Experimental results

Experiment gives MgO (ceramic, true density) a density of 3.58 g/cm³.

Experiment gives Cu (fcc, 293 K) a density of 8.95 g/cm³.

Experiments find that CaFeSi2O6 (C2/c, hedenbergite, specific gravity of natural mineral) has a density of 3.56 g/cm³.

Experiment gives La (Fm-3m, β, fcc, phase stable 310-868 C) a density of 6.186 g/cm³.

Experiments find that SmF3 (hexagonal LaF3 type, X-ray density) has a density of 6.925 g/cm³.

Experiment gives Ca2Mg5Si8O22(OH)2 (tremolite) a density of 2.977 g/cm³.

Experiment gives BaI2(H2O)7.5 a density of 2.6 g/cm³.

Experiments find that TiBe3 has a density of 3.008 g/cm³.

Experiment gives As2Te3 (P21/c) a density of 6.1 g/cm³.

Experiments find that Se (monoclinic (red), 295 K) has a density of 4.46 g/cm³.

Experiment gives Te (crystalline, 293 K) a density of 6.25 g/cm³.

Experiment gives Cu5Sb (horsfordite) a density of 8.81 g/cm³.

Experiment gives Ba4.5Ca4.5Al9Si12O42(SO4)2(OH)5 (P6/mmm, wenkite) a density of 3.19 g/cm³.

Experiment gives Er2S3 (δ) a density of 6.21 g/cm³.

Experiment gives Cu1.4Te (P4/nmm, rickardite, X-ray density from cell) a density of 7.42 g/cm³.

Experiment gives K3Ga3(Ge6.17Sn0.83)Se20 (monoclinic, calculated from X-ray cell) a density of 4.155 g/cm³.

Experiment gives MoSi2 (C11, tetragonal) a density of 6.24 g/cm³.

Experiment gives Sr (printed as specific gravity) a density of 2.54 g/cm³.

Experiments find that Ti (initial density of shock samples) has a density of 4.528 g/cm³.

Experiment gives TiF3 (R-3c) a density of 2.98 g/cm³.

Experiment gives WS2 (288 to 298 K) a density of 7.5 g/cm³.

Experiment gives LiAlH4 (monoclinic, 298 K) a density of 0.917 g/cm³.

Experiments find that Gd2Si2O7 (powder, type E (orthorhombic)) has a density of 5.51 g/cm³.

Experiment gives Yb2Se3 a density of 7.33 g/cm³.

Experiments find that LiH (Fm-3m, rock-salt) has a density of 0.77 g/cm³.

Experiment gives Pb4FeSb6S14 (jamesonite, natural mineral, specific gravity) a density of 5.601 g/cm³.

Experiment gives Y (P63/mmc, hcp, uncertain, 298 K) a density of 4.4 g/cm³.

Experiments find that CaCO3 (powder, chalk) has a density of 2.7 g/cm³.

Experiment gives Na2Sr3Zr(CO3)6(H2O)3 (P1, weloganite, calculated from X-ray cell) a density of 3.208 g/cm³.

Experiments find that Ce (298 K) has a density of 6.637 g/cm³.

Experiment gives Ag8GeTe6 (γ, cubic, experimental, not X-ray) a density of 7.22 g/cm³.

Experiments find that Na0.25Ca0.75Al1.75Si2.25O8 (bytownite (plagioclase), natural mineral, minor K and Fe) has a density of 2.719 g/cm³.